The conduction band of PbSe lies 0.27 eV above its valence band.

Mo6Se8 is metallic, so its band gap is 0 eV.